Experimental results

formula	cohesive energy (measured) [kJ/mol]
Nb (atomisation enthalpy)	726
BeO	1172
Ir (sublimation enthalpy at 298 K, 298 K)	669
Ba (atomisation enthalpy at 298 K, from standard state, 298 K)	177.8
Ru (P63/mmc, hcp, standard enthalpy of atomisation)	602.5
Ni (standard atomization enthalpy)	431
Na (bcc, heat of atomization)	108
Dy (sublimation (atomisation) enthalpy)	293
In (enthalpy of atomization from standard state, 298 K)	244
Rh (standard enthalpy of atomisation)	556
La (standard enthalpy of atomization)	431
Er (enthalpy of atomisation at 298 K, not 0 K, 298 K)	317.1